Measured properties

## Fe (α and δ, dilute solution, for P, 1123 to 1733 K)
Experimental results
activation energy of diffusion: 2.39 eV

## KI (Fm-3m, NaCl structure, for I, 703 to 963 K)
Experimental results
activation energy of diffusion: 1.12 eV

## Ti3Al (α2, Ti-(25-35) at.% Al, for Al)
Experimental results
activation energy of diffusion: 4.08 eV

## Ni (for H, 285 to 627 K)
Experimental results
activation energy of diffusion: 0.41 eV

## Si (two-point reading of Arrhenius plot, for Ge, 1250 to 1667 K)
Experimental results
activation energy of diffusion: 5.1 eV

## GaAs (vacancy-assisted, for Cr, 1073 K)
Experimental results
activation energy of diffusion: 3.4 eV

## Si (interstitial diffusion, for Au)
Experimental results
activation energy of diffusion: 0.38 eV

## Zr (α, for O, 673 to 1773 K)
Experimental results
activation energy of diffusion: 2.2029 eV

## Al (0.015 at% Be, for Be, 773 to 928 K)
Experimental results
activation energy of diffusion: 1.69 eV

## Ge (for Al)
Experimental results
activation energy of diffusion: 3.24 eV

## SiO2 (amorphous, film, borosilicate source, for B)
Experimental results
activation energy of diffusion: 3.53 eV

## Si3N4 (amorphous, film, self-diffusion, isotopic multilayer, relaxed state, for N, 1223 to 1523 K)
Experimental results
activation energy of diffusion: 3.6 eV

## InAs (F-43m, zincblende, for S)
Experimental results
activation energy of diffusion: 2.2 eV

## VH1.8 (for H, 73 to 300 K)
Experimental results
activation energy of diffusion: 0.11 eV

## Si (for K)
Experimental results
activation energy of diffusion: 0.76 eV

## Ge (for Ge, 1039 to 1201 K)
Experimental results
activation energy of diffusion: 2.9708 eV

## K (at the melting temperature, for K)
Experimental results
activation energy of diffusion: 0.42 eV

## Zn (for Zn)
Experimental results
activation energy of diffusion: 1.0321 eV

## Si (low dopant concentration, below 1e18 cm-3, for Sb)
Experimental results
activation energy of diffusion: 3.65 eV

## PbI2 (for Pb)
Experimental results
activation energy of diffusion: 1.3009 eV

## Se (for Se, in the basal plane)
Experimental results
activation energy of diffusion: 1.4 eV

## AgCl (below 350 C, for Zn)
Experimental results
activation energy of diffusion: 0.77 eV

## CdTe (for Au)
Experimental results
activation energy of diffusion: 2 eV

## Nb (α, for H, 273 to 573 K)
Experimental results
activation energy of diffusion: 0.10603 eV

## GaP (for Co, 1123 to 1373 K)
Experimental results
activation energy of diffusion: 2.9 eV

## Ni (self-diffusion, for Ni)
Experimental results
activation energy of diffusion: 2.8967 eV

## MgO (extrinsic, impurity-controlled vacancies, for Mg)
Experimental results
activation energy of diffusion: 2.76 eV

## InAs (F-43m, zincblende, for As)
Experimental results
activation energy of diffusion: 4.45 eV

## ZnS (F-43m, zincblende, 0.5 atm S2, slightly disordered zincblende, for S, 1013 to 1373 K)
Experimental results
activation energy of diffusion: 2.2 eV

## Si (interstitial diffusion, for Co, 973 to 1373 K)
Experimental results
activation energy of diffusion: 0.37 eV

## Ni (long-range He diffusion, possibly dissociative mechanism, for He)
Experimental results
activation energy of diffusion: 0.81 eV

## Ca0.43Na0.57Al1.43Si2.57O8 (plagioclase, for Sr, along perpendicular to [001])
Experimental results
activation energy of diffusion: 2.7465 eV